{"formula": "Ta (measurement temperature between 1 and 300 K)", "source": "measured", "bulk modulus [GPa]": 200}
{"formula": "Fe2O3 (R-3c, corundum)", "source": "measured", "bulk modulus [GPa]": 207}
{"formula": "Co (hexagonal, adiabatic, from single-crystal elastic constants, Voigt average, 523 K)", "source": "measured", "bulk modulus [GPa]": 182.8}